The band gap is 0 eV for titanium digermanide (TiGe2) and 2.4 eV for Li2BaGeSe4.